Some typical values of the gap are 3.5 eV for Na2Ti6O13, 3.25 eV for Na2ZnGe2S6, 3.57 eV for Na6Si3S8O, 3.27 eV for Na2In2SiS6, 2.6 eV for NaBiO3 and 1.1 eV for Na3Sb.